| composition | quadrupole splitting [mm/s], measured |
|---|---|
| AgFe2S3 (argentopyrite, six-peak spectrum 2, for Fe, 300 K) | 2.21 |
| Li0.83FePS3 (Fe(B) site, reduced iron, for Fe, 298 K) | 0.53 |
| Sn (polycrystal, β, for Sn, 77 K) | 0.5 |
| Fe2O3 (R-3c, powder, hematite, quadrupole shift 2ε of magnetic sextet, negative sign, above Morin transition, for Fe, 297 K) | 0.2 |